Experiment gives Mn4N0.5C0.5 (fcc) a Curie temperature of 899 K.